The bandgap of YCu2 is 0 eV, as it is metallic.

YP has a bandgap of 1.0 eV.

The bandgap of YSe is 0 eV, as it is metallic.

YNiGe3 is a metallic conductor, and has no bandgap.